Reported measurements

Experiment gives Mo (300 K) a resistivity of 5.63 μΩ cm.
Experiments find that CrO2 (P42/mnm, rutile, given as conductivity, 298 K) has a resistivity of 330 μΩ cm.
Experiments find that Fe (1042 K) has a resistivity of 95 μΩ cm.
Experiment gives V (300 K) a resistivity of 20.2 μΩ cm.
Experiments find that UAsSe (P4/nmm, PbFCl type, in the basal plane, 300 K) has a resistivity of 280 μΩ cm.
Experiments find that Rb (polycrystal, 80 K) has a resistivity of 2.65 μΩ cm.
Experiment gives Pt0.442Rh0.558 (nominal Pt-40 wt% Rh) a resistivity of 16.8 μΩ cm.
Experiments find that Ag (extremely pure, vacuum annealed, 293 K) has a resistivity of 1.59 μΩ cm.
Experiment gives Ca70Al29.3Ag0.7 (amorphous, metallic glass) a resistivity of 270 μΩ cm.
Experiment gives Li (451.35 K) a resistivity of 15.54 μΩ cm.
Experiments find that Na (Im-3m, bcc) has a resistivity of 4.34 μΩ cm.
Experiment gives Na (298 K) a resistivity of 4.69 μΩ cm.
Experiment gives CrB2 (298 K) a resistivity of 85.616 μΩ cm.
Experiment gives Ag (293 K) a resistivity of 1.622 μΩ cm.
Experiment gives Pu (α, 373 K) a resistivity of 140 μΩ cm.
Experiment gives Al a resistivity of 2.6316 μΩ cm.
Experiment gives Cu0.854Zn0.146 (polycrystal, 350 K) a resistivity of 5.02 μΩ cm.
Experiment gives Cu0.935Ni0.065 (nominal composition, converted from wt%) a resistivity of 9.93 μΩ cm.
Experiments find that Cu2GeTe3 (conductivity, metallic, 298 K) has a resistivity of 256.4 μΩ cm.
Experiments find that Ni0.864W0.136 (film, as electrodeposited, supersaturated solid solution) has a resistivity of 93 μΩ cm.
Experiments find that Mg (technically pure, 293 K) has a resistivity of 4.55 μΩ cm.
Experiment gives TiC (cubic) a resistivity of 68 μΩ cm.
Experiment gives Rh (Fm-3m, fcc, 273 K) a resistivity of 4.35 μΩ cm.
Experiments find that Ni0.802Fe0.168W0.031 (W-Permalloy, converted from wt.%) has a resistivity of 66 μΩ cm.